When UIn3 (4.2 K) is measured, the magnetic order is antiferromagnetic.